Experimental results

compound & method & Curie-Weiss temperature [K] \\
\hline
Dy0.4Er0.6Al2 & experiment & 33 \\
Rb2CrBr4 & experiment & -82 \\
ZnMnCrO4 (spinel) & experiment & -268 \\
PrNi2As2 (HT) & experiment & 8 \\